Experimental results

YFe9.3Cr2.7 (I4/mmm, ThMn12 type) | lab-measured | Curie temperature 420 K
NiFe2O4 (spinel) | lab-measured | Curie temperature 865 K
Er (from antiferromagnetic phase) | lab-measured | Curie temperature 20 K
Ni47.75Mn37.05In15.20 (austenite, austenite phase, in 200 Oe; transforms to martensite on cooling near 277 K) | lab-measured | Curie temperature 297 K
Ni98.1Co0.5Cr1.1 (polycrystal) | lab-measured | Curie temperature 590 K
YCo3 | lab-measured | Curie temperature 310 K
PrFe11Ti (tetragonal) | lab-measured | Curie temperature 531 K
Cr2Ge2Te6 (film, rhombohedral, approximate, 36 nm film, 50 mT along c) | lab-measured | Curie temperature 80 K
Ho3Rh2 (polycrystal, Y3Rh2 type) | lab-measured | Curie temperature 19 K
TlFe4Sb12 (filled skutterudite, approximate) | lab-measured | Curie temperature 80 K
MnAl (metastable) | lab-measured | Curie temperature 650 K
Gd | lab-measured | Curie temperature 293.3 K
Mn2Sb (P4/nmm, Cu2Sb type, ferrimagnetic ordering) | lab-measured | Curie temperature 550 K
MnAs (hexagonal) | lab-measured | Curie temperature 318 K
YbNi4P2 | lab-measured | Curie temperature 0.17 K
CoFe2O4 (inverse spinel) | lab-measured | Curie temperature 790 K